Some typical values of the forbidden gap are 0 eV for Nb0.6Ru0.4, 1.3 eV for ruthenium(IV) sulfide, 0 eV for LaRu₄P₁₂ and 0.25 eV for ruthenium ditelluride (RuTe₂).